When Al2O3 (ceramic, microwave frequency, dielectric resonator material) is measured, the static permittivity is 9.8.
When KF (Fm-3m, NaCl structure, 200 K) is measured, the static permittivity is 5.39.
Researchers measured BaTiO3 (ferroelectric perovskite, 4mm, unclamped (constant stress), in the basal plane) and found that its static permittivity is 3000.
Researchers measured Ba0.8Sr0.2La4Ti4O15 (ceramic, at microwave frequency) and found that its static permittivity is 46.8.
Researchers measured Bi12GeO20 (I23, clamped (constant strain), 300 K) and found that its static permittivity is 38.7.
Researchers measured MgNb2O6 (5-500 kHz, along a, 298 K) and found that its static permittivity is 16.4.
When LaAlO3 is measured, the static permittivity is 26.
Researchers measured Ca0.6Nd0.4Ti0.6Ga0.4O3 (ceramic, microwave frequency) and found that its static permittivity is 44.
When Al2O3 (ruby, ruby (Cr-doped), at audio frequency, along c, 293 K) is measured, the static permittivity is 11.28.
Researchers measured SiO2 (along c) and found that its static permittivity is 4.64.
When BaTiO3 (ceramic, grain size 800 nm, maximum versus grain size) is measured, the static permittivity is 5000.
When MgAl2O4 (ceramic, spinel, at 1 MHz, 298 K) is measured, the static permittivity is 7.5.
When CdS (P63mc, wurtzite, constant stress, along c) is measured, the static permittivity is 10.3.
When Al2O3 (film, ALD film grown at 300 C) is measured, the static permittivity is 8.5.
When BaTi0.5Ga0.25Nb0.25O3 (ceramic, at 4 GHz) is measured, the static permittivity is 86.
Researchers measured LiNbO3 (ferroelectric, 3m, clamped (constant strain), along c) and found that its static permittivity is 28.
Researchers measured BaTiO3 (ceramic, at 1 kHz, grain size 1.1 um, read from graph, 298 K) and found that its static permittivity is 5500.
Researchers measured Mg2TiO4 (ceramic, approximate value) and found that its static permittivity is 14.
Researchers measured Ca3Nb2O8 (ceramic, at 8.6 GHz) and found that its static permittivity is 41.
When BaTiO3 (ceramic, poled, free (constant stress), parallel to poling direction) is measured, the static permittivity is 1900.
Researchers measured Ca2B6O11(H2O)5 (colemanite, component eps33, at 1 kHz, 293 K) and found that its static permittivity is 25.
When CdCr2Se4 (spinel, 295 K) is measured, the static permittivity is 14.2.
Researchers measured Ta2O5 (amorphous, film, at 1 MHz, 35 nm film, W electrode, corrected for assumed 2 nm interfacial SiO2) and found that its static permittivity is 17.8.
Researchers measured AgBr (293 K) and found that its static permittivity is 12.2.